Laboratory data

Task: give the experimental result for Pb (approximate, rounded value).
Answer: density 11.3 g/cm³

Q: What density has been measured for Se (α-monoclinic, 298 K)?
A: 4.389 g/cm³.

Task: give the experimental result for NaMgF3 (Pnma, neighborite, perovskite type, Pcmn, X-ray density).
Answer: density 3.058 g/cm³

Q: What density has been measured for Te2Cl (Pnma)?
A: 5.08 g/cm³.

Q: What density has been measured for Pu (100% theoretical density)?
A: 19.9 g/cm³.

Q: What density has been measured for LuF3 (Ce-doped scintillator)?
A: 8.3 g/cm³.

Task: give the experimental result for SnSO4 (293 K).
Answer: density 4.18 g/cm³

Task: give the experimental result for NaH.
Answer: density 1.4 g/cm³

Q: What density has been measured for WC?
A: 15.72 g/cm³.

Task: give the experimental result for Co (polycrystal, fcc + hcp, cast, mixed 33% fcc and 67% hcp).
Answer: density 8.814 g/cm³

Q: What density has been measured for WC (simple hexagonal, theoretical density from lattice constants)?
A: 15.77 g/cm³.

Task: give the experimental result for BeSO4.
Answer: density 2.443 g/cm³

Task: give the experimental result for Zn2SiO4 (Imma, beta (modified spinel)).
Answer: density 5.34 g/cm³

Task: give the experimental result for LiMnCrF6 (trigonal).
Answer: density 3.64 g/cm³

Task: give the experimental result for RbH2PO4 (tetragonal, 298 K).
Answer: density 2.8 g/cm³

Task: give the experimental result for Tm (293 K).
Answer: density 9.29 g/cm³

Task: give the experimental result for CaTh(PO4)2 (brabantite (monazite type), natural mineral with minor rare earths, U and Si).
Answer: density 5.2 g/cm³

Q: What density has been measured for Er2SiO4Se?
A: 7.562 g/cm³.

Q: What density has been measured for HgO (298 K)?
A: 11.2 g/cm³.

Task: give the experimental result for SiO2 (amorphous, film, anodic oxide on Si).
Answer: density 2.2 g/cm³

Task: give the experimental result for Co3(AsO4)2(H2O)8 (erythrite, printed as specific gravity).
Answer: density 3.12 g/cm³

Q: What density has been measured for La (γ)?
A: 5.98 g/cm³.

Task: give the experimental result for PbF2.
Answer: density 7.74 g/cm³

Q: What density has been measured for Pr0.66Er2.34Ge1.28S7 (hexagonal, calculated from X-ray cell)?
A: 5.5218 g/cm³.